formula	bond length (measured) [Å]
Al2Ge2O7 (C2/c, mean in AlO5 bipyramid, for Al-O)	1.85
RuSb2 (Pnnm, powder, marcasite, four of the six bonds, for Ru-Sb)	2.648
Cs2MnF5(H2O) (equatorial F, shortest bond, for Mn-F)	1.835
NH4Br (CsCl type, ammonium to halide ion distance, for N-Br)	3.503